Reported measurements

## Ca4Al2O6(HBO3)(H2O)12 (R-3c, powder, 6R)
Experimental results
unit cell: a = 5.776 Å, c = 49.55 Å

## Ta5Si3 (low-temperature tetragonal)
Experimental results
unit cell: a = 6.516 Å, c = 11.873 Å

## Si (99.84% purity)
Experimental results
unit cell: a = 5.431 Å

## Al3Co (Z-Al3Co (monoclinic))
Experimental results
unit cell: a = 39.84 Å, b = 8.148 Å, c = 32.23 Å

## Au2Mn (I4/mmm, C11b)
Experimental results
unit cell: a = 3.359 Å, c = 8.746 Å

## Pb(Zr0.4Ti0.6)O3 (tetragonal perovskite)
Experimental results
unit cell: a = 4 Å, c = 4.13 Å

## Na2CoAlF7 (monoclinic weberite type (Z = 16), 298 K)
Experimental results
unit cell: a = 12.378 Å, b = 7.21 Å, c = 24.019 Å

## Ca11GaSb9 (orthorhombic, 298 K)
Experimental results
unit cell: a = 11.839 Å, b = 12.536 Å, c = 16.716 Å

## CsBa2GeS4Cl (monoclinic)
Experimental results
unit cell: a = 9.813 Å, b = 8.611 Å, c = 12.416 Å

## Al2PO4(OH)3 (augelite)
Experimental results
unit cell: b = 7.986 Å

## BaTiO3 (P4mm, powder, tetragonal perovskite, 450 nm particles, molten-salt synthesis at 850 C)
Experimental results
unit cell: a = 3.997 Å, c = 4.023 Å

## Mg9(SiO4)4F2 (clinohumite, P21/b setting, monoclinic angle alpha 100.9 deg)
Experimental results
unit cell: a = 4.74 Å, b = 10.226 Å, c = 13.582 Å